Reported measurements

- Si (transverse, 4.2 K): electron mass (measured) 0.192 m_e
- Si (4 K): electron mass (measured) 1.06 m_e
- PbS (density-of-states, approximate): electron mass (measured) 0.2 m_e
- Si (Fd-3m, diamond, transverse): electron mass (measured) 0.191 m_e
- InAs (at Γ): electron mass (measured) 0.024 m_e
- In0.53Ga0.47As (film, electrons in surface accumulation layer subband, n-type, 4.2 K): electron mass (measured) 0.042 m_e
- InAs (cubic, 4.2 K): electron mass (measured) 0.023 m_e
- Ge (longitudinal, 300 K): electron mass (measured) 1.6 m_e
- SnO2 (film, n-type, up to 2e20 electrons per cm3): electron mass (measured) 0.3 m_e
- GaAs (low temperature, from free-electron to neutral-carbon line shift): electron mass (measured) 0.065 m_e
- GaAs (central valley, low field): electron mass (measured) 0.07 m_e
- CrSi2 (P6222, C40, density-of-states): electron mass (measured) 20.2 m_e
- InSb (1e+17 carriers per cm³, n-type, approximate value): electron mass (measured) 0.02 m_e
- InAs (Γ valley, isotropic band-edge mass): electron mass (measured) 0.023 m_e
- InAs (F-43m, zinc blende, 300 K): electron mass (measured) 0.021 m_e
- AgBr (Fm-3m, NaCl type): electron mass (measured) 0.22 m_e
- Cu2O (polaron mass, at 5 K or lower, 5 K): electron mass (measured) 0.99 m_e
- GaN (polaron mass, in the basal plane): electron mass (measured) 0.222 m_e
- In0.73Ga0.27As0.60P0.40: electron mass (measured) 0.05 m_e
- Te (density-of-states): electron mass (measured) 0.08 m_e
- Si (average over crystal directions, 300 K): electron mass (measured) 0.4 m_e
- Ge (transverse, 4 K): electron mass (measured) 0.0819 m_e
- Si (Fd-3m, diamond, X valley, longitudinal, 300 K): electron mass (measured) 0.9163 m_e
- MoS2 (approximate, electron-doped surface layer, density of order 1e13 cm-2): electron mass (measured) 0.85 m_e